Experimental results

Measurements on AlN (P63mc, film, wurtzite, MBE film on Si (111), relaxed) yield a unit cell of c = 4.98 Å.

Measurements on Ni0.6Mg0.4Fe2O4 (Fd-3m, ceramic, spinel, quenched from 1570 K) yield a unit cell of a = 8.35 Å.

Measurements on Cr (Im-3m, bcc (α)) yield a unit cell of a = 2.88 Å.

By experiment, one obtains for Cu2CoGeS4 (tetragonal) a unit cell of a = 5.31 Å.

By experiment, one obtains for Ca4.3Ce5.7(SiO4)6F(OH) (P63, apatite) a unit cell of a = 9.58 Å, c = 6.98 Å.

Measurements on Dy4Ir7Ge6 (Im-3m, U4Re7Si6 type) yield a unit cell of a = 8.32 Å.

Measurements on Cu24Zn2V2Sn6S32 (cubic) yield a unit cell of a = 10.82 Å.

Measurements on Mg4Eu (P63/mmc, Mg4Sr type) yield a unit cell of a = 10.42 Å.

By experiment, one obtains for La1.85Sr0.15Cu0.9Zn0.1O4 (powder, tetragonal) a unit cell of a = 3.79 Å, c = 13.19 Å.

By experiment, one obtains for FeCrMo0.2 (Im-3m, polycrystal, bcc, as-cast, from (110) peak, 298 K) a unit cell of a = 2.91 Å.

By experiment, one obtains for Be5Co (F-43m, C15b) a unit cell of a = 5.85 Å.

By experiment, one obtains for NaAl4(OH)4(AsO4)3(H2O)4 (natropharmacoalumite, cubic) a unit cell of a = 7.74 Å.

By experiment, one obtains for KNO3 (R-3m, I, 424 K) a unit cell of a = 5.42 Å, c = 9.84 Å.

By experiment, one obtains for CaK2P4O12 (I-4) a unit cell of a = 7.36 Å, c = 9.9 Å.

By experiment, one obtains for LaNi5 (P6/mmm, polycrystal, CaCu5 type, phase within multiphase as-cast La4MgNi19 alloy) a unit cell of a = 5.02 Å, c = 3.98 Å.

Measurements on Ge6Sn6Sb2Te15 (cubic, quenched metastable high-temperature phase) yield a unit cell of a = 6.13 Å.

By experiment, one obtains for CuSmP2 (I4/mmm, powder, SrZnBi2 type) a unit cell of a = 3.84 Å, c = 19.43 Å.

By experiment, one obtains for PbBi4Se1.4Te5.6 (trigonal, quenched from 500 C) a unit cell of a = 4.37 Å, c = 23.79 Å.

By experiment, one obtains for Ho13Zn58 (P63mc, powder, Gd13Zn58 type) a unit cell of a = 14.21 Å, c = 13.97 Å.

By experiment, one obtains for VO (cubic) a unit cell of a = 4.11 Å.

By experiment, one obtains for CoSbS (costibite) a unit cell of a = 3.6 Å, b = 4.87 Å, c = 5.84 Å.

Measurements on Na4PuO5 (α, cubic) yield a unit cell of a = 4.72 Å.

By experiment, one obtains for Zn2InTe3I (cubic) a unit cell of a = 6.12 Å.

By experiment, one obtains for Tb2O2SO4 (powder, orthorhombic) a unit cell of b = 4.04 Å.